{"formula": "Mg (along c, 298 K)", "source": "experimental", "resistivity [μΩ cm]": 3.48}
{"formula": "Y (α, along a, 298 K)", "source": "experimental", "resistivity [μΩ cm]": 72.5}
{"formula": "Pt (973.2 K)", "source": "experimental", "resistivity [μΩ cm]": 34.3}
{"formula": "AgMg3 (printed as conductivity, 298 K)", "source": "experimental", "resistivity [μΩ cm]": 16.2}
{"formula": "Gd (ideal, residual resistivity subtracted, 273 K)", "source": "experimental", "resistivity [μΩ cm]": 127.5}
{"formula": "Mn (α, 273 K)", "source": "experimental", "resistivity [μΩ cm]": 143.5}
{"formula": "Ta (pure bulk, 300 K)", "source": "experimental", "resistivity [μΩ cm]": 13.5}
{"formula": "TiSi2 (Cmcm, C49)", "source": "experimental", "resistivity [μΩ cm]": 60}